- MgCr2O7(H2O)6 (orthorhombic, from specific gravity): density (measured) 2.002 g/cm³
- Lu0.6Y1.4SiO5 (Ce-doped): density (measured) 5.4 g/cm³
- KHCO3: density (measured) 2.2 g/cm³
- AgBiS2 (matildite, specific gravity of mineral): density (measured) 6.9 g/cm³